Experimental results

| composition | optical gap [eV], experimental |
|---|---|
| CdS (P63mc, film, wurtzite, optical absorption edge) | 2.36 |
| BaTiO3 (tetragonal, E perpendicular to c, at absorption coefficient 5x10^3 cm^-1, optical absorption, in the basal plane, 298 K) | 3.27 |
| SnO2 (film, tetragonal, direct allowed, 1 wt% Al-doped, nanocrystalline, 4.6 nm crystallites, optical absorption, 298 K) | 4.03 |
| Na0.44Bi0.44Ba0.12TiO3 (ceramic, direct-gap Tauc extrapolation, UV-visible Tauc plot) | 3.14 |
| Ga2O3 (C2/m, film, β, polycrystalline film, 298 K) | 4.4 |
| CdS (film, direct allowed transition, Tauc plot) | 2.39 |
| ZnSe (film, cubic, layer in ZnSe/HgS bilayer film, direct Tauc plot, optical absorption) | 2.63 |
| TiO2 (I41/amd, powder, anatase, measured on mixed anatase-rutile powder, Tauc plot) | 3.2 |
| Ti0.92Ta0.08O2 (I41/amd, film, anatase, indirect Tauc plot, pulsed laser deposited, transmittance) | 3.5 |
| TiO2 (film, anatase, sprayed film, substrate at 250 C, optical transmission and reflection) | 3.53 |
| BaSr2TeO6 (powder, doped with Dy3+, x = 0.04, diffuse reflectance Tauc plot) | 5.11 |
| ZrO2 (film, anodic film, photocurrent spectroscopy) | 4.7 |
| GaSb (near-intrinsic, 300 K) | 0.7 |
| VO2 (monoclinic M1, insulating phase, below 340 K, approximate) | 0.6 |
| BN (amorphous, film, CVD from decaborane and NH3) | 5.9 |
| Se (α-monoclinic, approximate, edge at absorption coefficient 1e5 cm-1) | 2.5 |